{"formula": "SiC (Si 2p1/2, carbide component, Ar-activated reoxidised surface, for Si)", "source": "experimental", "core-level binding energy [eV]": 101.6}
{"formula": "As (3d5/2, for As)", "source": "experimental", "core-level binding energy [eV]": 41.7}